Experimental results

In the laboratory, SnP (hexagonal, 298 K) shows a density of 4.98 g/cm³.